Reported measurements

U4O9 (298 K) | lab-measured | formation enthalpy -4513 kJ/mol
PbS (298.15 K) | lab-measured | formation enthalpy -98.32 kJ/mol
Hf2Si (298 K) | lab-measured | formation enthalpy -190 kJ/mol
CaHPO4 (P-1, triclinic, 298 K) | lab-measured | formation enthalpy -1820 kJ/mol